Reported measurements

Ni (0 K) | experimental | saturation moment per atom 0.61 μB
ErNi4B (at 6 T, 4.2 K) | experimental | saturation moment per atom 1.3 μB
Ni (saturation, extrapolated to 0 K, 0 K) | experimental | saturation moment per atom 0.61 μB
Sr2FeMoO6 (I4/m, polycrystal, tetragonal double perovskite, 100 K) | experimental | saturation moment per atom 0.33 μB
SrRuO3 (Pnma, orthorhombic perovskite) | experimental | saturation moment per atom 0.2 μB
Dy2Fe17C2.5 (P63/mmc, Th2Ni17 type, C content approximate, 4.2 K) | experimental | saturation moment per atom 0.8 μB
Co (extrapolated to 0 K, 0 K) | experimental | saturation moment per atom 1.7 μB
Gd (bulk value, 5 K) | experimental | saturation moment per atom 7.4 μB
TbFe10Mo2 (I4/mmm, ThMn12 type, 4.2 K) | experimental | saturation moment per atom 0.38 μB
MgFe2O4 (Fd-3m, spinel, depends on quenching temperature) | experimental | saturation moment per atom 0.2 μB
Gd3Fe28.4V0.6 (C2/m, powder, 4.2 K) | experimental | saturation moment per atom 1.1 μB
PuAs | experimental | saturation moment per atom 0.34 μB
RuEuCeSr2Cu2O10 (weak ferromagnet, net saturation moment, 5 K) | experimental | saturation moment per atom 0.052 μB
FePd (P4/mmm, CuAu type, atomically ordered, 298 K) | experimental | saturation moment per atom 1.5 μB
Ni55Mn25Ga20 (martensite, at 9 T, nominal composition, 10 K) | experimental | saturation moment per atom 0.61 μB
Fe (α (bcc)) | experimental | saturation moment per atom 2.2 μB